Nd2(MoO4)3 | lab-measured | unit cell a = 10.5 Å, b = 10.543 Å, c = 10.854 Å
PbMoO4 (tetragonal) | lab-measured | unit cell a = 5.421 Å, c = 12.104 Å
Co2MnGe (Fm-3m, L2_1) | lab-measured | unit cell a = 5.75 Å
Bi3.25La0.75Ti3O12 (film, annealed at 700 C on Pt(111)) | lab-measured | unit cell a = 5.46 Å, b = 5.4 Å, c = 32.74 Å
ZrSiO4 (I41/amd, zircon) | lab-measured | unit cell a = 6.61 Å, c = 6 Å
K22.9Al33.1Si26.3P12.6O144(H2O)42 (zeolite P-L (type L)) | lab-measured | unit cell a = 18.75 Å, c = 15.03 Å
Mn7SbAsO12 (manganostibite, Ibmm setting) | lab-measured | unit cell a = 8.727 Å, b = 18.847 Å, c = 6.062 Å
PrBe13 | lab-measured | unit cell a = 10.367 Å
Rb2InCl5(H2O) | lab-measured | unit cell a = 14.05 Å, b = 10.087 Å, c = 7.215 Å
H6Mg8Si12O30(OH)10 (sepiolite, Pnna setting) | lab-measured | unit cell a = 5.28 Å, b = 13.4 Å, c = 26.8 Å
CuFe2S3 (cubanite) | lab-measured | unit cell a = 6.43 Å, b = 11.04 Å, c = 6.19 Å
Ba8Fe10Ti8O39 (pseudotrigonal cell) | lab-measured | unit cell a = 9.977 Å, c = 61.41 Å